Laboratory data

[measured] Bi (100 K): linear thermal expansion coefficient = 12 10⁻⁶/K
[measured] SiO2 (along c, 293 K): linear thermal expansion coefficient = 7.4 10⁻⁶/K
[measured] CaAl2Si2O8 (anorthite): linear thermal expansion coefficient = 4.5 10⁻⁶/K
[measured] Cu (Fm-3m, polycrystal, fcc, electrodeposited, 99.8% pure, 273 to 373 K): linear thermal expansion coefficient = 16.5 10⁻⁶/K